Values from experiment

Ni (Fm-3m, fcc, 298 K) by measurement -> heat capacity 25.8 J/(mol K)
Rb2U4O13 (extrapolated from fit to higher-temperature enthalpy increments, 298.15 K) by measurement -> heat capacity 420 J/(mol K)
SiO2 (α-tridymite, 298 K) by measurement -> heat capacity 44.6 J/(mol K)
KMnF3 (Pm-3m, cubic perovskite, 298 K) by measurement -> heat capacity 115.1 J/(mol K)
Na2SiO3 (Cmc21, orthorhombic, 298 K) by measurement -> heat capacity 111.9 J/(mol K)
Hg2I2 by measurement -> heat capacity 108 J/(mol K)
Sn (I41/amd, white tin, 273 to 293 K) by measurement -> heat capacity 26.7 J/(mol K)
SrO (from polynomial fit against temperature, 298 K) by measurement -> heat capacity 44.736 J/(mol K)